Researchers measured FeCl3 and found that its melting point is 304 °C.

Researchers measured CaCr2O4 (Pnma, β) and found that its melting point is 2170 °C.

When Cl2O (solid) is measured, the melting point is -120.6 °C.

Researchers measured Sn3Ni3Te5 (incongruent) and found that its melting point is 727 °C.

When FeI2 is measured, the melting point is 593 °C.

When Pt0.908Ru0.092 (5 wt% Ru) is measured, the melting point is 1795 °C.

When NiBe (Pm-3m, B2, congruent) is measured, the melting point is 1600 °C.

Researchers measured CdTl12Te7 (congruent) and found that its melting point is 431 °C.

Researchers measured Cu (polycrystal, commercial M4 grade) and found that its melting point is 1080 °C.

When Cs3ThF7 (congruent) is measured, the melting point is 980 °C.

When VF4 is measured, the melting point is 325 °C.

When PbMoO4 (tetragonal) is measured, the melting point is 1070 °C.